Measured properties

By experiment, one obtains for Fe (pure sample, 273 K) a resistivity of 8.6 μΩ cm. Measurements on Zn (hcp, along a, 293 K) yield a resistivity of 5.89 μΩ cm. By experiment, one obtains for Sn (90 K) a resistivity of 3.4014 μΩ cm. Measurements on Mo (2200 K) yield a resistivity of 59.2 μΩ cm. Measurements on W (along [100], 90 K) yield a resistivity of 0.892 μΩ cm. Measurements on Rh0.2Mn0.8 (film, antiferromagnetic thin film, about 140 A thick, 298 K) yield a resistivity of 200 μΩ cm. Measurements on Tm (295 K) yield a resistivity of 62.1 μΩ cm. Measurements on VSi2 (P6222, CrSi2 type, in the basal plane, 298 K) yield a resistivity of 59.6 μΩ cm.